Measurements on PbSO4 (Pnma, at 589 nm, anglesite, middle principal value) yield a refractive index of 1.882.